Reported measurements

compound & method & unit cell \\
\hline
Al5.6Li2.9Cu (R, 1/1 cubic approximant) & experiment & a = 13.89 Å \\
HfAu (P4/nmm, TiCu type (B11)) & experiment & a = 3.46 Å \\
Zr0.8N0.2 (α, N in solid solution) & experiment & a = 3.26 Å, c = 5.21 Å \\
Be5Fe (Fd-3m, C15 (MgCu2 type)) & experiment & a = 5.88 Å \\
CaTiSiO5 (titanite) & experiment & a = 6.56 Å, b = 8.72 Å, c = 7.44 Å \\
C (graphite) & experiment & a = 2.5 Å, c = 6.7 Å \\
LaC2 (Fm-3m, cubic, KCN type, 1423 K) & experiment & a = 6.02 Å \\
Kr (Fm-3m, cubic close packed, extrapolated to 0 K, 0 K) & experiment & a = 5.64 Å \\
Fe2B(PO4)3 (hexagonal) & experiment & c = 7.42 Å \\
Ti8O15 (β, triclinic, A-centred cell, 298 K) & experiment & a = 5.57 Å, b = 7.1 Å, c = 37.46 Å \\
CsCdInTe3 (monoclinic) & experiment & a = 12.52 Å, b = 12.52 Å, c = 24.44 Å \\
UAsTe (I4/mmm, UGeTe type) & experiment & a = 4.15 Å, c = 17.26 Å \\